Reported measurements

Experiments find that P (white (yellow) phosphorus, 298 K) has a standard entropy of 41.09 J/(mol K).
Experiments find that Li2B4O7 (tetragonal, 298 K) has a standard entropy of 156.9 J/(mol K).
Experiments find that Nb2O5 (298 K) has a standard entropy of 136 J/(mol K).
Experiment gives GeO2 (tetragonal, 298 K) a standard entropy of 39.71 J/(mol K).
Experiments find that TiO (alpha) has a standard entropy of 34.77 J/(mol K).
Experiments find that Ag2S (298.15 K) has a standard entropy of 144 J/(mol K).
Experiments find that TiSi (298 K) has a standard entropy of 49 J/(mol K).
Experiment gives CuCl (298 K) a standard entropy of 83.7 J/(mol K).
Experiment gives CoF3 (298 K) a standard entropy of 95 J/(mol K).
Experiment gives NaHF2 (trigonal, 298 K) a standard entropy of 91 J/(mol K).
Experiments find that NH4Br (solid) has a standard entropy of 112.84 J/(mol K).
Experiments find that SiO2 (quartz, 298.15 K) has a standard entropy of 41.34 J/(mol K).
Experiment gives Mg(OH)2 (brucite, 298 K) a standard entropy of 63.064 J/(mol K).
Experiment gives K2Al6(OH)12(SO4)4 (alunite, 298.15 K) a standard entropy of 656.05 J/(mol K).
Experiment gives CsPu2Cl7 (derived from reaction data, 298.15 K) a standard entropy of 424 J/(mol K).
Experiments find that Ta2H (298 K) has a standard entropy of 79.1 J/(mol K).